Experimental results

Task: give the experimental result for FeCl2(H2O)2 (relative to alpha-Fe, for Fe, 298 K).
Answer: isomer shift 1.03 mm/s

Q: What isomer shift has been measured for Fe3O4 (Fd-3m, spinel, against alpha-Fe at RT; A-site Fe3+, surface layers of bulk sample, for Fe)?
A: 0.27 mm/s.

Task: give the experimental result for TmFe4B (against alpha-Fe, 2c site, for Fe, 77 K).
Answer: isomer shift -0.07 mm/s

Q: What isomer shift has been measured for Te (dilute Au impurity in host (197Pt-doped), relative to Au metal, for Au, 4.2 K)?
A: 1.9 mm/s.

Task: give the experimental result for Mg2Al3.8Fe0.2Si5O18 (cordierite, relative to metallic iron; Fe2+ doublet, hydrothermally grown, nominal composition, for Fe, 298 K).
Answer: isomer shift 1.19 mm/s

Task: give the experimental result for Fe3(PO4)2(H2O)8 (vivianite, vs room-temperature alpha-Fe; Fe2+ at M2; second natural sample, partly oxidised, for Fe, 298 K).
Answer: isomer shift 1.23 mm/s

Q: What isomer shift has been measured for EuZn5 (relative to EuF3/SmF3, 151Eu 21.6 keV, for Eu, 4.2 K)?
A: -10 mm/s.

Q: What isomer shift has been measured for FeH (ε' (dhcp), against 57Co:Rh source at 4.2 K, hexagonal (h) site, for Fe, 4.2 K)?
A: 0.364 mm/s.

Q: What isomer shift has been measured for EuO (Eu2+, against Eu2O3, for Eu, 4 K)?
A: -12.1 mm/s.

Task: give the experimental result for EuTe (151Eu, Eu2+, against Eu2O3, for Eu, 298 K).
Answer: isomer shift -12.87 mm/s

Q: What isomer shift has been measured for FeOOH (lepidocrocite, relative to alpha-Fe, for Fe, 297 K)?
A: 0.38 mm/s.

Q: What isomer shift has been measured for FeNi2S4 (thiospinel, centre shift vs Fe, octahedral Fe2+, for Fe, 298 K)?
A: 0.29 mm/s.

Q: What isomer shift has been measured for Ir (193Ir, against Os source, for Ir, 4.2 K)?
A: 0.6 mm/s.

Task: give the experimental result for Y2Fe14B (8j2 site, vs 57Co in Pd source, for Fe, 298 K).
Answer: isomer shift -0.11 mm/s

Q: What isomer shift has been measured for CuAgCdSnS4 (relative to BaSnO3 source, for Sn)?
A: 1.31 mm/s.

Task: give the experimental result for NdCo12B6 (against alpha-Fe foil, 18h site, doped with 0.5 wt% 57Fe, for Fe, 298 K).
Answer: isomer shift 0.1 mm/s

Task: give the experimental result for NpAl2 (Fd-3m, cubic Laves phase, relative to NpO2, for Np, 4.2 K).
Answer: isomer shift 5.7 mm/s

Q: What isomer shift has been measured for Yb (relative to TmAl2, for Yb, 4.2 K)?
A: -0.095 mm/s.

Task: give the experimental result for Fe2(SO4)3 (monoclinic, relative to α-iron foil, Fe(1) site, for Fe, 4.2 K).
Answer: isomer shift 0.55 mm/s

Task: give the experimental result for EuS (153Eu 97-keV transition, relative to Eu2O3, for Eu, 4.2 K).
Answer: isomer shift 15 mm/s

Q: What isomer shift has been measured for Na2TeO3 (relative to I-125 in Cu source, for Te)?
A: 0.22 mm/s.

Q: What isomer shift has been measured for FeSiO3 (P21/c, powder, clinoferrosilite, M1 site, Fe2+, relative to alpha-Fe, for Fe, 298 K)?
A: 1.174 mm/s.

Q: What isomer shift has been measured for NpNi2 (Fd-3m, cubic Laves phase, relative to NpO2, for Np, 4.2 K)?
A: -11 mm/s.

Q: What isomer shift has been measured for EuBa2Fe0.03Cu2.97O7 (powder, against natural iron; doublet A, gamma ray perpendicular to c, for Fe, 77 K)?
A: 0.12 mm/s.